SrBr2 by measurement -> heat of fusion 10.1 kJ/mol
Hg (solid) by measurement -> heat of fusion 2.32 kJ/mol
Si by measurement -> heat of fusion 50.24 kJ/mol
Te (trigonal) by measurement -> heat of fusion 17.49 kJ/mol
Tl2O by measurement -> heat of fusion 30 kJ/mol
Al (Fm-3m, fcc) by measurement -> heat of fusion 10.7 kJ/mol
PH3 (I) by measurement -> heat of fusion 1.121 kJ/mol
P (yellow) by measurement -> heat of fusion 0.643 kJ/mol
Au by measurement -> heat of fusion 12.6 kJ/mol
Si by measurement -> heat of fusion 50.63 kJ/mol
Tl by measurement -> heat of fusion 4.268 kJ/mol
Li (internal energy change at 1 bar, 7Li-enriched) by measurement -> heat of fusion 2.994 kJ/mol
SrSiO3 by measurement -> heat of fusion 56 kJ/mol
CdSe by measurement -> heat of fusion 43.9 kJ/mol
CBr4 (β) by measurement -> heat of fusion 3.98 kJ/mol
Tl2SiS3 by measurement -> heat of fusion 30.3 kJ/mol
Tl2GeS3 by measurement -> heat of fusion 25.5 kJ/mol
CaBr2 (tetragonal) by measurement -> heat of fusion 29.1 kJ/mol
U by measurement -> heat of fusion 9.2 kJ/mol
Li2B4O7 by measurement -> heat of fusion 110 kJ/mol
KOH by measurement -> heat of fusion 7.5 kJ/mol
P4O10 (Fdd2, orthorhombic) by measurement -> heat of fusion 71.5 kJ/mol
In (A6) by measurement -> heat of fusion 3.3 kJ/mol
EuF3 by measurement -> heat of fusion 52.9 kJ/mol
Ni by measurement -> heat of fusion 17.5 kJ/mol
LiOH by measurement -> heat of fusion 20.88 kJ/mol
Hg (distorted fcc) by measurement -> heat of fusion 2.3 kJ/mol
Cu2O by measurement -> heat of fusion 64 kJ/mol
TlNO3 by measurement -> heat of fusion 9.56 kJ/mol
W by measurement -> heat of fusion 46 kJ/mol
NaBO2 (R-3c, trigonal) by measurement -> heat of fusion 33.5 kJ/mol
CoF2 by measurement -> heat of fusion 58.819 kJ/mol